Values from experiment

[experimental] CaO (Fm-3m, rock salt, adiabatic, 298 K): bulk modulus = 117 GPa
[experimental] KNa3Al4Si4O16 (nepheline, hexagonal, adiabatic, Hill average from measured single-crystal stiffnesses, 298 K): bulk modulus = 49.3 GPa
[experimental] NaCl (Fm-3m, NaCl structure, adiabatic, 298 K): bulk modulus = 24 GPa
[experimental] Al0.1CoCrFeNi (polycrystal, fcc, cold-rolled 50%, textured, along rolling direction): bulk modulus = 183.24 GPa
[experimental] Pd (fcc, 0 K): bulk modulus = 195 GPa
[experimental] Ge (Fd-3m, diamond, 300 K): bulk modulus = 75 GPa
[experimental] FeO (cubic, adiabatic, isotropic average, zero-pressure intercept of linear fit below 4.7 GPa): bulk modulus = 153 GPa
[experimental] Ca3Al2(SiO4)3 (Ia-3d, grossular garnet, adiabatic, 298 K): bulk modulus = 168.4 GPa
[experimental] Fe2O3 (R-3c, α (corundum)): bulk modulus = 231 GPa
[experimental] BeO (polycrystal, polycrystal average from single-crystal data, 293 K): bulk modulus = 224 GPa
[experimental] KF (Fm-3m, NaCl structure, adiabatic, 298 K): bulk modulus = 30.5 GPa
[experimental] Na: bulk modulus = 7.24 GPa
[experimental] SrTiO3 (Pm-3m, perovskite, cubic, isothermal, from single-crystal elastic constants, 298 K): bulk modulus = 172.03 GPa
[experimental] Rb (bcc): bulk modulus = 3.144 GPa
[experimental] Zn: bulk modulus = 60.7 GPa
[experimental] PbTe (Fm-3m, rock salt, from stiffness constants): bulk modulus = 40.85 GPa
[experimental] MgSiO3 (R-3, ilmenite, 300 K): bulk modulus = 212 GPa
[experimental] Ag (Fm-3m, fcc, adiabatic, 4 K): bulk modulus = 109 GPa
[experimental] Ag (fcc): bulk modulus = 104 GPa
[experimental] Tb (measurement temperature between 1 and 300 K): bulk modulus = 39.9 GPa
[experimental] Si (from single-crystal elastic constants, 298 K): bulk modulus = 97.9 GPa
[experimental] Ni3V2O8 (powder, kagome staircase, orthorhombic, third-order Birch-Murnaghan fit, hydrostatic data up to 7.6 GPa, 298 K): bulk modulus = 139 GPa
[experimental] Ge (cubic, 298 K): bulk modulus = 75.02 GPa
[experimental] NaBSi3O8 (reedmergnerite, isothermal, K' fixed at 4): bulk modulus = 68.7 GPa